When ZnSO4(H2O) (kieserite type, A2/a setting) is measured, the unit cell is a = 7.566 Å, b = 7.586 Å, c = 6.954 Å. Researchers measured YbAl3(BO3)4 (R32, huntite) and found that its unit cell is a = 9.278 Å, c = 7.213 Å. When U (α, orthorhombic, 298 K) is measured, the unit cell is a = 2.853 Å, b = 5.865 Å, c = 4.954 Å. When Ni5.46GeSe2 (tetragonal) is measured, the unit cell is a = 3.612 Å, c = 18.281 Å.